When Ni (at 9000 nm) is measured, the reflectance is 96 %.